FeSbO2F2 was studied experimentally, and its monoclinic angle β equals 103.9 °.
As measured, Ca2B5O8(OH)2Cl (hilgardite) is found to have a monoclinic angle β of 90 °.
As measured, Cr2F5 (monoclinic, 298 K) is found to have a monoclinic angle β of 124.25 °.
As measured, Ni50Mn34Fe3In13 (6M martensite, 110 K) is found to have a monoclinic angle β of 92.1 °.
As measured, AgO is found to have a monoclinic angle β of 107.56 °.
Cu3(CO3)2(OH)2 (azurite) was studied experimentally, and its monoclinic angle β equals 92.3 °.
SrAl2O4 (monoclinic, 300 K) was studied experimentally, and its monoclinic angle β equals 93.42 °.
Na4P2O7(H2O)10 was studied experimentally, and its monoclinic angle β equals 112 °.
As measured, K3HW2O4F6 is found to have a monoclinic angle β of 138.2 °.
As measured, MnH(SeO3)(Se2O5) is found to have a monoclinic angle β of 92.82 °.
As measured, Tl5.6As15S25.3 (imhofite, subcell) is found to have a monoclinic angle β of 108.3 °.
As measured, LiTa3O8 (M (intermediate-temperature)) is found to have a monoclinic angle β of 91.05 °.
Cs2Zn(H2O)6(SO4)2 was studied experimentally, and its monoclinic angle β equals 106.94 °.
ZrO2 (monoclinic) was studied experimentally, and its monoclinic angle β equals 99.2 °.
As measured, RuSbTe (arsenopyrite type, 298 K) is found to have a monoclinic angle β of 114.57 °.
As measured, PbCrO4 (crocoite, monazite type) is found to have a monoclinic angle β of 102.43 °.
As measured, Al9Fe2 (monoclinic) is found to have a monoclinic angle β of 93.4 °.
As measured, TaCl4N3 is found to have a monoclinic angle β of 112.1 °.
(NH4)2Mg(H2O)6(SO4)2 (boussingaultite) was studied experimentally, and its monoclinic angle β equals 107.1 °.
As measured, Y2Br3 (Gd2Cl3 type, possibly impurity stabilised) is found to have a monoclinic angle β of 120.08 °.
As measured, AgPb3MnSb5S12 (uchucchacuaite, monoclinic, second sample) is found to have a monoclinic angle β of 90.017 °.
As measured, (N4O6)(Fe(NO3)4)2 is found to have a monoclinic angle β of 128.89 °.
As measured, W20O58 (spark plasma sintered) is found to have a monoclinic angle β of 84.8 °.
Rb(UO2)(HPO4)(H2PO3)(H2O)3 was studied experimentally, and its monoclinic angle β equals 106.8 °.
NaLiAl2(Al2Si2O10)(OH)2 (ephesite-2M1) was studied experimentally, and its monoclinic angle β equals 95.08 °.
Fe5C2 (Mn5C2 type) was studied experimentally, and its monoclinic angle β equals 97.44 °.
As measured, Mo2.065S3 (powder, monoclinic subcell, 300 K) is found to have a monoclinic angle β of 102.43 °.
As measured, ThC2 (mC12) is found to have a monoclinic angle β of 104 °.
As measured, Li3Ni2SbO6 is found to have a monoclinic angle β of 109.69 °.
As measured, Y0.40Tm0.60NiO3 (powder, monoclinic perovskite, 295 K) is found to have a monoclinic angle β of 90.106 °.
S (monoclinic, S8 rings) was studied experimentally, and its monoclinic angle β equals 96.73 °.
Se (β-monoclinic) was studied experimentally, and its monoclinic angle β equals 93.13 °.